Researchers measured AlP (F-43m, zincblende, approximate, visible range) and found that its refractive index is 2.85.
Researchers measured Na3Mn(PO4)(CO3) (at 589 nm, sidorenkite, natural sample, about 0.89 Mn per formula, greatest principal value) and found that its refractive index is 1.585.
Researchers measured KMg3F2Si3AlO10 (at 589 nm, fluorine phlogopite, least principal value) and found that its refractive index is 1.519.
Researchers measured SiO2 (at 589 nm, cristobalite, tetragonal (called β in source), in the basal plane) and found that its refractive index is 1.487.
Researchers measured CdSiO3 (at 589 nm) and found that its refractive index is 1.739.
When HgCl2 (at 589 nm, orthorhombic, single value listed) is measured, the refractive index is 1.859.
When CdS (at 3390 nm, hexagonal (6mm), in the basal plane) is measured, the refractive index is 2.276.
Researchers measured Ca3Cr2(SiO4)3 (Ia-3d, at 589 nm, uvarovite, natural gem mineral) and found that its refractive index is 1.84.
Researchers measured Li (at 633 nm) and found that its refractive index is 0.2205.
When Os (polycrystal, at 886 nm) is measured, the refractive index is 2.49.
Researchers measured Ca2Mg5Si8O22(OH)2 (at 589 nm, tremolite, middle principal value) and found that its refractive index is 1.618.
When Ca4(ClO4)2(OH)6(H2O)12 (at 589 nm, least principal value) is measured, the refractive index is 1.49.